Experimental results

compound	activation energy of diffusion (experimental) [kJ/mol]
Ca (for Fe, 823 to 1073 K)	125
Nb0.15Ti0.85 (polycrystal, for U, 1173 to 1673 K)	201
Ti (dilute, for Si)	105
Fe (dilute, below 1800 K, for N)	76